Measured properties

InSb | measured | band gap 0.2 eV
PbTe | measured | band gap 0.3 eV